Reported measurements

SiO2 (50 g load, parallel to optic axis) | measured | Vickers hardness 1260 kgf/mm²
Ti69.75Al25Sc5.25 (P63/mmc, polycrystal, DO19, homogenised, 300 g load) | measured | Vickers hardness 340 kgf/mm²